Laboratory data

Task: give the experimental result for LiInSe2 (at 1000 nm, as-grown crystal, n_X, least principal value).
Answer: refractive index 2.2977

Task: give the experimental result for InAs (near band-gap wavelength).
Answer: refractive index 3.52

Task: give the experimental result for CaHPO4 (at 589 nm, monetite, greatest principal value).
Answer: refractive index 1.64

Q: What refractive index has been measured for CsI (at 750 nm, cubic)?
A: 1.7694.

Task: give the experimental result for Na2B4O7(H2O)10 (borax, single listed value).
Answer: refractive index 1.4694

Task: give the experimental result for MnSiO3 (at 589 nm, rhodonite, natural gem crystals, approximate, middle principal value).
Answer: refractive index 1.739

Task: give the experimental result for KCN (at 589 nm, 298 K).
Answer: refractive index 1.41

Task: give the experimental result for S (at 589 nm, orthorhombic, greatest principal value).
Answer: refractive index 2.2454

Q: What refractive index has been measured for K2Al6H10(PO4)10(H2O)15 (at 589 nm, middle principal value)?
A: 1.504.

Q: What refractive index has been measured for CdS (P63mc, at 589 nm, greenockite, in the basal plane)?
A: 2.505.

Q: What refractive index has been measured for Ca2BAsO4(OH)4 (I-4, at 589 nm, cahnite, along c)?
A: 1.663.

Task: give the experimental result for SiO2 (amorphous, at 1529.5 nm, synthetic fused silica, 293 K).
Answer: refractive index 1.4443

Q: What refractive index has been measured for As2O3 (film, wavelength below 1 um)?
A: 1.75.

Task: give the experimental result for TbCl3(H2O)6 (at 589.3 nm, monoclinic, middle principal value).
Answer: refractive index 1.58

Task: give the experimental result for MoO3 (film, at 400 nm, CVD on Si at 200 °C, effective value).
Answer: refractive index 1.8

Q: What refractive index has been measured for Pb2SO5 (at 589 nm, lanarkite, greatest principal value)?
A: 2.02.